Values from experiment

NH4Ce(SO4)2 (at 589 nm, obtained at 70 C in solubility study, least principal value) was studied experimentally, and its refractive index equals 1.602. SiO2 (amorphous, fused quartz, average index, visible region) was studied experimentally, and its refractive index equals 1.46. SiO2 (film, indicative value, depends on deposition) was studied experimentally, and its refractive index equals 1.46. As measured, Al (film, at 550 nm) is found to have a refractive index of 0.8. As measured, BN (F-43m, sphalerite, far infrared, below TO phonon (static), 298 K) is found to have a refractive index of 2.7. As measured, RbH2AsO4 (at 694.3 nm, in the basal plane) is found to have a refractive index of 1.5543. As measured, ZrO2 (at 643.847 nm, cubic, yttria-stabilised cubic zirconia, 298 K) is found to have a refractive index of 2.1503. As measured, KH2PO4 (at 1014 nm, least principal value) is found to have a refractive index of 1.4604. As measured, MgCO3(H2O)3 (Pmmm, at 589 nm, nesquehonite, middle principal value) is found to have a refractive index of 1.503. As measured, AlAs (at 4000 nm) is found to have a refractive index of 2.867. W (at 1060 nm, 298 K) was studied experimentally, and its refractive index equals 3.04. Si (at 10000 nm) was studied experimentally, and its refractive index equals 3.41.